Values from experiment

## Cu8SiSe6 (orthorhombic)
Measured results
unit cell: b = 7.22 Å

## FeNb4Si (I4/mcm, CuAl2 type)
Measured results
unit cell: a = 6.19 Å, c = 5.06 Å

## Ni21Sb2B6 (Fm-3m, Cr23C6 type (tau))
Measured results
unit cell: a = 10.6 Å

## Bi0.8Nd0.2FeO3 (ceramic, triclinic perovskite)
Measured results
unit cell: a = 3.91 Å, b = 3.91 Å, c = 3.9 Å

## YFe4.8Ga7.2 (I4/mmm, ThMn12 type)
Measured results
unit cell: a = 8.67 Å, c = 5.09 Å

## Sn (white tin, tetragonal)
Measured results
unit cell: a = 5.83 Å, c = 3.18 Å

## Na6YSc(Si2O7)2 (P63)
Measured results
unit cell: a = 10.73 Å

## Nd (hexagonal)
Measured results
unit cell: a = 3.66 Å

## CdTi3C (Pm-3m, cubic antiperovskite)
Measured results
unit cell: a = 4.23 Å

## Zn(NH3)2(N3)2
Measured results
unit cell: a = 9.56 Å, b = 7.16 Å, c = 18.98 Å

## Cu3GdS3 (P-3, trigonal)
Measured results
unit cell: a = 3.91 Å, c = 6.41 Å

## LiEu(SO4)2 (powder, β, tetragonal indexing; single crystals later found orthorhombic)
Measured results
unit cell: a = 7.65 Å, c = 5.57 Å